Laboratory data

As measured, ZnO (P63mc, wurtzite, 298 K) is found to have an electron mobility of 220 cm²/(V s).
Cd0.18Hg0.82Te (film, 1e+17 carriers per cm³, n-type, grown by MBE, 300 K) was studied experimentally, and its electron mobility equals 6500 cm²/(V s).
As measured, GaP (film, 4e+16 carriers per cm³, n-type, LPE layer, undoped, O contamination avoided, Hall, 300 K) is found to have an electron mobility of 148 cm²/(V s).
SiC (P63mc, 4H, along c) was studied experimentally, and its electron mobility equals 1000 cm²/(V s).
As measured, Ga2O3 (C2/m, 1e+18 carriers per cm³, β, Sn-doped, floating-zone-grown, Hall, 298 K) is found to have an electron mobility of 80 cm²/(V s).
InSb (F-43m, zinc blende, 298 K) was studied experimentally, and its electron mobility equals 77000 cm²/(V s).
Si (film, average over undepleted 1 um thick film on sapphire, defective near interface, Hall) was studied experimentally, and its electron mobility equals 575 cm²/(V s).
GaN (film, 3.7e+16 carriers per cm³, n-type, layer grown on bulk GaN substrate) was studied experimentally, and its electron mobility equals 1265 cm²/(V s).
As measured, SiC (1e+16 carriers per cm³, 6H, n-type, carriers field is donor concentration, in the basal plane) is found to have an electron mobility of 400 cm²/(V s).
CdSe (P63mc, 4.9e+17 carriers per cm³, wurtzite, n-type, Hall) was studied experimentally, and its electron mobility equals 442 cm²/(V s).
ZnO (P63mc, film, wurtzite, In-doped, In/Zn about 3% in spray solution, nanocrystalline, annealed in argon, Hall) was studied experimentally, and its electron mobility equals 13 cm²/(V s).
Al0.75Ga0.25As0.06Sb0.94 (film, 6e+16 carriers per cm³, n-type, Te-doped, MBE-grown, 300 K) was studied experimentally, and its electron mobility equals 10 cm²/(V s).
CdTe (film, In-doped n-type, peak value, 0.6 um thick epilayer, Hall, 80 K) was studied experimentally, and its electron mobility equals 2400 cm²/(V s).
HgIn2Te4 (I-42m, n-type, rough guide value, 298 K) was studied experimentally, and its electron mobility equals 200 cm²/(V s).
TiO2 (P42/mnm, rutile, low defect density, terahertz mobility, in the basal plane, 298 K) was studied experimentally, and its electron mobility equals 1.4 cm²/(V s).
As measured, GaAs (2e+15 carriers per cm³, n-type, vapour phase grown, 77 K) is found to have an electron mobility of 38000 cm²/(V s).